Measured properties

Researchers measured In (zero magnetic field) and found that its superconducting temperature is 3.4 K.